| Compound | $E_g$ (eV) |
|---|---|
| RhTh | 0 |
| Sn₃Th | 0 |